Er(OH)3 (P63/m) | measured | unit cell a = 6.24 Å, c = 3.52 Å
CdMoTeO6 (tetragonal) | measured | unit cell c = 9.059 Å
Sr3Dy(PO4)3 (I-43d, powder, eulytite) | measured | unit cell a = 10.109 Å
AgF (Fm-3m, rock-salt) | measured | unit cell a = 4.94 Å
BeB2 (hexagonal) | measured | unit cell a = 9.79 Å, c = 9.55 Å
CuB24 | measured | unit cell a = 10.98 Å, c = 23.925 Å
Bi2Ca2Sr2Cu3O10 (oxygen content 10+delta; subcell) | measured | unit cell a = 3.79 Å, c = 36.8 Å
Fe (Fm-3m, γ (fcc)) | measured | unit cell a = 3.58 Å
Fe4(PO4)3(OH)3(H2O)5 (tinticite) | measured | unit cell a = 13.65 Å, b = 6.542 Å, c = 12.31 Å
Mo6Cl12(H2O)8 (tetragonal) | measured | unit cell a = 9.06 Å, c = 28.04 Å
RuSi (cubic (2)) | measured | unit cell a = 4.7 Å
Ga2Te3 (defect zinc blende) | measured | unit cell a = 5.88 Å